AsPd5 has no band gap: it is a metal. SrPdGe3 is a metallic conductor, and has no band gap. For Pd2SnTm, the band gap is zero. BiPd is a metal, with no band gap.